Values from experiment

When Au (Fm-3m, fcc) is measured, the elastic constant C11 is 192 GPa. Researchers measured MgO (Fm-3m, periclase, 573 K) and found that its elastic constant C11 is 276.2 GPa. Researchers measured PbMoO4 and found that its elastic constant C11 is 107.2 GPa. Researchers measured Mg2SiO4 (forsterite, 1200 K) and found that its elastic constant C11 is 292.8 GPa. Researchers measured Be (hexagonal, 298 K) and found that its elastic constant C11 is 308 GPa. When MgO (Fm-3m, rock salt, 293 K) is measured, the elastic constant C11 is 297.1 GPa. When Al (fcc) is measured, the elastic constant C11 is 107 GPa. Researchers measured TmSe0.32Te0.68 and found that its elastic constant C11 is 97.4 GPa. Researchers measured Ta (adiabatic, 0 K) and found that its elastic constant C11 is 266.3 GPa. Researchers measured Pr (P63/mmc, α-La type (dhcp)) and found that its elastic constant C11 is 49.4 GPa. When CaF2 (693 K) is measured, the elastic constant C11 is 156.62 GPa. Researchers measured Cu0.829Zn0.171 (300 K) and found that its elastic constant C11 is 149.9 GPa.